Experimental results

- BP (F-43m, zincblende): bulk modulus (experimental) 152 GPa
- Co: bulk modulus (experimental) 185 GPa
- ZrSiO4 (I41/amd, zircon, adiabatic, nonmetamict, 298 K): bulk modulus (experimental) 228 GPa
- AlN (P63mc): bulk modulus (experimental) 205 GPa
- Gd3Ga5O12 (garnet): bulk modulus (experimental) 171 GPa
- C (Fd-3m, diamond, adiabatic, 149.3 K): bulk modulus (experimental) 445 GPa
- NbC0.964 (polycrystal, hot-pressed, adjusted to zero porosity, 298 K): bulk modulus (experimental) 303 GPa
- Li (300 K): bulk modulus (experimental) 13 GPa